The band gap in PbFe₂Te₄ amounts to around 0.55 eV. Ag₂GeTe₃ is a narrow-gap material with a band gap of approximately 0.25 eV.